Some typical values of the band gap are 2.2 eV for Tl4SiS4 and 1.4 eV for TlS2.